{"formula": "Zn67.7Mg16.3Yb16.0 ((Zn,Mg)5RE type, hexagonal)", "source": "experimental", "unit cell": "a = 9.062 Å, c = 9.449 Å"}
{"formula": "PbAl2(CO3)2(OH)4(H2O) (dundasite)", "source": "experimental", "unit cell": "c = 5.62 Å"}
{"formula": "Pu (body-centred tetragonal (451-480 C), 743 K)", "source": "experimental", "unit cell": "a = 3.33 Å, c = 4.46 Å"}
{"formula": "NiAl (Pm-3m, CsCl type)", "source": "experimental", "unit cell": "a = 2.865 Å"}